Laboratory data

[experimental] Gd3Cl6N: unit cell = a = 7.11 Å, b = 8.16 Å, c = 9.71 Å